[lab-measured] Ir0.287O0.14Ti0.573: superconducting temperature = 5.5 K
[lab-measured] Nb3Rh0.9Pt0.1 (Pm-3n, Cr3Si type): superconducting temperature = 2.8 K
[lab-measured] W7Re13C: superconducting temperature = 7.3 K
[lab-measured] MoRu: superconducting temperature = 10.6 K
[lab-measured] Ga (β): superconducting temperature = 6.2 K
[lab-measured] Pr0.75Sr0.25OFeAs: superconducting temperature = 16.3 K
[lab-measured] SmBa2Cu3O7.11 (orthorhombic, resistive midpoint, as grown in O2): superconducting temperature = 93.5 K
[lab-measured] Zr: superconducting temperature = 0.7 K